[lab-measured] U (Cmcm, polycrystal, α, 300.104 K): heat capacity = 27.68 J/(mol K)
[lab-measured] Pb (cubic, 298 K): heat capacity = 26.44 J/(mol K)
[lab-measured] VO2 (298 K): heat capacity = 62.59 J/(mol K)
[lab-measured] Pb (mean over range, 292 to 321 K): heat capacity = 27.3 J/(mol K)
[lab-measured] FeS2 (Pa-3, pyrite): heat capacity = 62.12 J/(mol K)
[lab-measured] MgF2: heat capacity = 62.55 J/(mol K)
[lab-measured] KAl3Si3O10(OH)2 (muscovite): heat capacity = 351 J/(mol K)
[lab-measured] MgO: heat capacity = 39 J/(mol K)
[lab-measured] NaHF2 (298 K): heat capacity = 75 J/(mol K)
[lab-measured] Au (fcc, 291 K): heat capacity = 25.8 J/(mol K)
[lab-measured] KBrO3 (298 K): heat capacity = 105 J/(mol K)
[lab-measured] Nd (298 K): heat capacity = 27.3 J/(mol K)
[lab-measured] Se (γ, 298 K): heat capacity = 25 J/(mol K)
[lab-measured] Cu0.706Zn0.294 (cartridge brass, 70/30 by weight, 300 K): heat capacity = 24.4 J/(mol K)
[lab-measured] HgBr2: heat capacity = 75 J/(mol K)
[lab-measured] B (R-3m, β-rhombohedral, 300 K): heat capacity = 11.166 J/(mol K)
[lab-measured] CaCO3 (Pnma, aragonite, mean over 16-45 C, 289 to 318 K): heat capacity = 85 J/(mol K)
[lab-measured] CrB2: heat capacity = 52.5 J/(mol K)
[lab-measured] Si (listed as cv, 300 K): heat capacity = 19.9 J/(mol K)
[lab-measured] FeWO4 (298 K): heat capacity = 114.6 J/(mol K)
[lab-measured] Rh (mean over 0-100 C, 273 to 373 K): heat capacity = 25 J/(mol K)
[lab-measured] LiYF4: heat capacity = 136 J/(mol K)
[lab-measured] PCl5 (298 K): heat capacity = 142.52 J/(mol K)
[lab-measured] P (white (P4), 298.15 K): heat capacity = 23.84 J/(mol K)
[lab-measured] Mg2V2O7 (triclinic, 298 K): heat capacity = 203.47 J/(mol K)
[lab-measured] CeO2 (298 K): heat capacity = 65.7 J/(mol K)
[lab-measured] Mg (hcp, 300 K): heat capacity = 24.72 J/(mol K)
[lab-measured] SiC (ceramic, α, sintered with C and B additives, 293.15 K): heat capacity = 28.6 J/(mol K)
[lab-measured] YbCl3(H2O)6 (298 K): heat capacity = 341 J/(mol K)
[lab-measured] ZrBr2 (trigonal, 298 K): heat capacity = 86.7 J/(mol K)
[lab-measured] Au (300 K): heat capacity = 25.41 J/(mol K)
[lab-measured] Ti (300 K): heat capacity = 25.41 J/(mol K)